formula, source, density [g/cm³]
N2O3(SO3)2, measured, 2.14
"CuAl(SO4)2Cl(H2O)14 (P-1, aubertite, measured specific gravity)", measured, 1.815
"Al2O3 (R-3c, ceramic, α, hot-pressed cutting tool)", measured, 3.98
"TaSi2 (P6222, CrSi2 type (C40))", measured, 9.072
"Nb3Br8 (R-3m, β)", measured, 5.404
"Li3GaN2 (cubic, experimental, not X-ray density)", measured, 3.35
"Na2B4O7(H2O)10 (borax, natural mineral, given as specific gravity)", measured, 1.7
Fe (given as specific gravity), measured, 7.87
"Be3Al2Si6O18 (beryl, hydrothermal synthetic emerald, Cr-doped, contains water and Cl)", measured, 2.694
"K2SnCl6 (Fm-3m, cubic I1_1)", measured, 2.7
"Au (given as specific gravity, 293 K)", measured, 19.32
GeO2 (amorphous), measured, 3.667
"SiO2 (amorphous, quartz glass, given as specific gravity)", measured, 2.21
"U4Ga20Ni11 (C2/m, monoclinic, variant of Ho4Ga21Ni10 type)", measured, 9.26
"CaF2 (Fm-3m, fluorite, X-ray density, 293 K)", measured, 3.181
CaSiO3 (amorphous), measured, 2.898
"Cu2O (Pn-3m, cuprite, X-ray density, 299 K)", measured, 6.1047
"Gd (one allotrope, not named, 293 K)", measured, 7.895
K3Na(SO4)2 (glaserite), measured, 2.7
"SiO2 (P43212, cristobalite (low, tetragonal))", measured, 2.34
"Ca10(PO4)6CO3 (apatite, X-ray density)", measured, 3.16
"Cu1.79S (digenite, deformed fluorite, cubic, Cu-rich side, 298 K)", measured, 5.605
KNO3 (niter), measured, 2.105
"Na7F(AsO4)2(H2O)19 (Fd-3c, from X-ray cell)", measured, 1.91